Reported measurements

## CuSeO3(H2O)2 (orthorhombic)
Measured results
unit cell: b = 9.1 Å, c = 7.36 Å

## Ce2PbSe4 (cubic)
Measured results
unit cell: a = 9.045 Å

## SmBa2Cu3O7.11 (orthorhombic, as prepared under 1 atm O2)
Measured results
unit cell: a = 3.855 Å, b = 3.899 Å, c = 11.721 Å

## ScAg4 (I4/m, powder, MoNi4 type (D1a))
Measured results
unit cell: a = 6.574 Å, c = 4.069 Å